CrI3's gap is 1.2 eV. With a gap of 3.4 eV, Cr2O3 is a wide-gap material.